formula & method & unit cell \\
\hline
Li1.8Mn0.9Ni0.1O2.8 (R-3m, powder, α-NaFeO2 type) & experiment & a = 2.848 Å, c = 14.212 Å \\
AlAs (F-43m, zincblende, 298 K) & experiment & a = 5.661 Å \\
Ti9Fe2Ru18B8 (P4/mbm, 298 K) & experiment & a = 17.525 Å, c = 2.968 Å \\
Ca9SrCO3(PO4)6 (P63/m, H5_7 type) & experiment & c = 6.89 Å \\
Th7Se12 (D8k) & experiment & a = 11.57 Å, c = 4.23 Å \\
CuInSe2 (I-42d, powder, chalcopyrite, slightly In-rich, 300 K) & experiment & a = 5.784 Å, c = 11.614 Å \\
Cu2GeS3 (tetragonal ZnS-type) & experiment & a = 5.32 Å, c = 10.41 Å \\
Hg3Se2Br2 (orthorhombic) & experiment & a = 9.42 Å, b = 9.74 Å, c = 8.87 Å \\
Mn7C3 (orthorhombic) & experiment & a = 4.54 Å, b = 6.949 Å, c = 12.035 Å \\
YNiAl (P-62m, ZrNiAl type) & experiment & a = 7.04 Å, c = 3.84 Å \\
Au0.47Mn0.53 (tetragonal, 47 at.% Au, 426 K) & experiment & a = 3.225 Å \\
ThS1.76 (hexagonal, Th7S12 type, S-rich Th7S12 phase, 63.8 at.% S) & experiment & a = 11.086 Å, c = 4.01 Å \\
TiC (Fm-3m, rock salt) & experiment & a = 4.328 Å \\
SiC (6H, 300 K) & experiment & a = 3.07 Å \\
CsInSnS4 (β, cubic) & experiment & a = 13.681 Å \\
Yb2GeS4 (Sr2GeS4 type, monoclinic, unique axis c) & experiment & a = 6.632 Å, b = 8.128 Å, c = 6.593 Å \\
Mo6S8 (R-3, α) & experiment & a = 9.2 Å, c = 10.88 Å \\
NaAlGe (P4/nmm, anti-PbFCl type) & experiment & a = 4.163 Å, c = 7.415 Å \\
LiTaO3 (ferroelectric trigonal, hexagonal cell, 298 K) & experiment & a = 5.154 Å, c = 13.784 Å \\
Al65Cu20Fe8Cr7 (decagonal quasicrystal, period along tenfold axis, rounded, along c) & experiment & c = 12 Å \\
BaCuSi4O10 (Han blue, tetragonal, from ancient faience bead) & experiment & a = 7.43 Å, c = 16.15 Å \\
NH4IBrCl & experiment & a = 8.58 Å, b = 10.03 Å, c = 6.14 Å \\
Bi2CaTa2O9 (Aurivillius, orthorhombic) & experiment & a = 5.466 Å, b = 5.432 Å, c = 24.962 Å \\
Fe0.178Ni0.822 (292 K) & experiment & a = 3.538 Å \\